Values from experiment

Task: give the experimental result for ZnS (P63mc, wurtzite, A exciton).
Answer: exciton binding energy 0.0401 eV

Task: give the experimental result for MoS2 (monolayer).
Answer: exciton binding energy 0.57 eV

Task: give the experimental result for MoS2 (2H, B exciton series, 77 K).
Answer: exciton binding energy 0.134 eV

Task: give the experimental result for KI (tightly bound (Frenkel) exciton).
Answer: exciton binding energy 0.4 eV

Task: give the experimental result for NaI.
Answer: exciton binding energy 0.3 eV

Q: What exciton binding energy has been measured for NaCl (n=1, spin-orbit split-off (j=2) series, hydrogenic fit, 10 K)?
A: 0.837 eV.

Q: What exciton binding energy has been measured for NaBr?
A: 0.4 eV.